Measured properties

By experiment, one obtains for Al18B4O33 a melting point of 1965 °C. Measurements on Pt12Si5 (β, incongruent (peritectic)) yield a melting point of 986 °C. By experiment, one obtains for GaPd a melting point of 1020 °C. Measurements on (NH2OH)2H2SO4 (melt decomposes) yield a melting point of 170 °C. By experiment, one obtains for LiCl (rock-salt) a melting point of 610 °C. Measurements on CdCe2Se4 (I-43d, Th3P4 type) yield a melting point of 1427 °C. Measurements on Fe4P2O11 (incongruent) yield a melting point of 1095 °C. Measurements on K2BiBr5 (incongruent) yield a melting point of 450 °C. Measurements on Nd3Se4 (I-43d, Th3P4 type) yield a melting point of 1750 °C. Measurements on TlBr (Pm-3m, cubic) yield a melting point of 460 °C. By experiment, one obtains for Tl3Bi2Cl9 (incongruent) a melting point of 225 °C. By experiment, one obtains for Ta2Si (incongruent) a melting point of 2450 °C. Measurements on GeI4 (Pa-3, cubic) yield a melting point of 144 °C. By experiment, one obtains for H2S a melting point of -83 °C. By experiment, one obtains for KNCS a melting point of 173.2 °C. By experiment, one obtains for TaC0.88 (cubic, congruent, maximum of the system) a melting point of 4000 °C. Measurements on KTaO3 yield a melting point of 1357 °C. By experiment, one obtains for UB4 (P4/mbm, ThB4 type) a melting point of 2495 °C. By experiment, one obtains for CsH2PO4 (I, zero-pressure intercept of fitted melting curve, sealed capsule) a melting point of 345.7 °C. Measurements on Na2CO3(H2O)10 (hydrate loses water, 10 to 1) yield a melting point of 34 °C. Measurements on S yield a melting point of 114.5 °C. By experiment, one obtains for ZrO2 (ceramic, cubic, approximate, 6 mol% Y2O3 additive) a melting point of 2700 °C. By experiment, one obtains for PbTe (Fm-3m, rock salt, congruent) a melting point of 924 °C. By experiment, one obtains for Cu2CdGeTe4 (tetragonal, incongruent) a melting point of 545 °C. Measurements on BaI2 yield a melting point of 712 °C. Measurements on HgBr (HgCl type) yield a melting point of 407 °C. By experiment, one obtains for B (trigonal) a melting point of 2075 °C. By experiment, one obtains for XeF3Sb2F11 a melting point of 82 °C. By experiment, one obtains for BaGa4 (congruent) a melting point of 1016 °C. By experiment, one obtains for ThCl4 a melting point of 771 °C. By experiment, one obtains for BaSO4 (melts with decomposition) a melting point of 1580 °C. By experiment, one obtains for Zn (commercial purity, typical value) a melting point of 419 °C.